## Al23O27N5 (ceramic, AlON, 303 to 473 K)
Measured results
linear thermal expansion coefficient: 5.83 10⁻⁶/K

## SiC (ceramic, pressureless sintered, density 3.1 g/cm3, 293 to 1273 K)
Measured results
linear thermal expansion coefficient: 4.4 10⁻⁶/K

## MgAl2O4 (ceramic, spinel, 293 to 1273 K)
Measured results
linear thermal expansion coefficient: 8.8 10⁻⁶/K

## CoSb (200 K)
Measured results
linear thermal expansion coefficient: 11.4 10⁻⁶/K

## KNbO3 (along c, 273 to 383 K)
Measured results
linear thermal expansion coefficient: 0.501 10⁻⁶/K

## Pr (hexagonal close packed, 298 K)
Measured results
linear thermal expansion coefficient: 6.5 10⁻⁶/K

## Sc2O3 (cubic, 298 to 1673 K)
Measured results
linear thermal expansion coefficient: 9.4 10⁻⁶/K

## ZnS
Measured results
linear thermal expansion coefficient: 7 10⁻⁶/K